Reported measurements

| composition | static permittivity, measured |
|---|---|
| CdSb (Pbca, orthorhombic) | 16.4 |
| PbZr0.52Ti0.48O3 (film, approximate, at 1 kHz, epitaxial film capacitor on manganite electrode) | 1500 |
| Pb(Zr0.52Ti0.48)O3 (film, polycrystalline, RF sputtered, target composition, 298 K) | 751 |
| GaAs0.55Sb0.45 (film, 77 K) | 12.7 |
| SiO2 (amorphous, low frequency) | 3.78 |
| ZnS (unclamped, component 11, at 10 kHz, 298 K) | 8.37 |
| Mg3B7O13Cl (boracite, component eps11, at 500 kHz, 298 K) | 14.1 |
| MgSiO3 (enstatite, typical rounded value, at MHz to GHz) | 8 |
| SiO2 (epsilon22 component, at 94 GHz, in the basal plane, 298 K) | 4.41 |
| Al2O3 (at 50 Hz, typical commercial dielectric, 293 K) | 9 |
| Pb0.6Ca0.4ZrO3 (ceramic, microwave frequency) | 94 |
| LiNbO3 (point group 3m, in the basal plane) | 43 |
| ((K0.5Na0.5)NbO3)0.92(BaZrO3)0.06((Bi0.5Li0.5)TiO3)0.02 (ceramic, 001-textured, F001 88%) | 2112 |
| CdSe | 9.25 |
| TiO2 (at 100 MHz, in the basal plane, 293 K) | 86 |
| RbBr (at 1 kHz, 293 K) | 4.9 |
| PbNb2O6 (ceramic, polarized ceramic, free (unclamped), along polarization, 298 K) | 225 |
| MnNb2O6 (5 to 500 kHz, along c, 298 K) | 30.7 |
| Ba3CoTa2O9 (ceramic, microwave frequency) | 25 |
| BeO (ceramic, at 1 MHz, substrate ceramic) | 7 |
| La6MgTi4O18 (ceramic, microwave frequency) | 40.2 |
| PbCO3 (at 1 kHz, 288 K) | 18.6 |
| ZrSiO4 (ceramic, zircon, at 1 MHz) | 8.8 |
| Y3Fe5O12 (ceramic, garnet) | 16.3 |